Reported measurements

When Cr (specific gravity relative to water at 4 C) is measured, the density is 7.2 g/cm³. Researchers measured Li(Ni0.3333Mn0.3333Co0.3333)O2 and found that its density is 4.77 g/cm³. When NH4Br (solid, 300 K) is measured, the density is 2.4314 g/cm³. Researchers measured FeCl3C13.6 (stage 2 graphite intercalation compound, from HOPG) and found that its density is 2.36 g/cm³. When TiO2 (I41/amd, anatase) is measured, the density is 3.87 g/cm³. When I2 (Cmce, orthorhombic, 333 K) is measured, the density is 4.886 g/cm³. When Pb2P2Te6 is measured, the density is 6.73 g/cm³. When CuP2 is measured, the density is 4.2 g/cm³. Researchers measured U (α, 922 K) and found that its density is 18.33 g/cm³. Researchers measured KCl (291 K) and found that its density is 1.9893 g/cm³. Researchers measured AsS (realgar, monoclinic, 298 K) and found that its density is 3.591 g/cm³. Researchers measured CaCO3 (orthorhombic) and found that its density is 2.94 g/cm³. When PtSi (300 K) is measured, the density is 12.4 g/cm³. Researchers measured TaC (Fm-3m, rock-salt) and found that its density is 14.3 g/cm³. Researchers measured Si3N4 (γ) and found that its density is 3.93 g/cm³. Researchers measured Bi2S3 (bismuthinite, native mineral, specific gravity) and found that its density is 6.781 g/cm³.